Values from experiment

[measured] Ti (polycrystal, 78 to 293 K): linear thermal expansion coefficient = 6.8 10⁻⁶/K
[measured] Cu0.893Ni0.107: linear thermal expansion coefficient = 16 10⁻⁶/K
[measured] Al2O3 (sapphire): linear thermal expansion coefficient = 5.4 10⁻⁶/K
[measured] Si3N4 (ceramic, hot-pressed, 298 to 1273 K): linear thermal expansion coefficient = 2.6 10⁻⁶/K
[measured] Sn (β, in the basal plane, 300 K): linear thermal expansion coefficient = 16 10⁻⁶/K
[measured] MgAl2O4: linear thermal expansion coefficient = 7.45 10⁻⁶/K
[measured] Mg2Al4Si5O18 (ceramic, cordierite, mean up to 200 C): linear thermal expansion coefficient = 2.5 10⁻⁶/K
[measured] Rh (Fm-3m, cubic close packed, 298 to 1273 K): linear thermal expansion coefficient = 10.75 10⁻⁶/K
[measured] ZrO2 (monoclinic, 99.7% purity, along a, 293 to 1073 K): linear thermal expansion coefficient = 8.5 10⁻⁶/K
[measured] Al (linear term at 0 C of quadratic fit to measured length, 273 K): linear thermal expansion coefficient = 22.9 10⁻⁶/K
[measured] MoSi2 (along c): linear thermal expansion coefficient = 9.4 10⁻⁶/K
[measured] NaH3(SeO3)2 (mean over range starting at the 194 K transition, along b, 193 to 243 K): linear thermal expansion coefficient = 74 10⁻⁶/K